Experiment gives KBr (1 kHz to 10 GHz, 298 K) a static permittivity of 4.9. Experiments find that Ca(Ga0.5Ta0.5)O3 (ceramic, perovskite, microwave frequency) has a static permittivity of 25. Experiment gives MgAl2O4 (spinel) a static permittivity of 8.6. Experiment gives Ca2YbTaO6 (ceramic, at 9.6 GHz) a static permittivity of 21.2.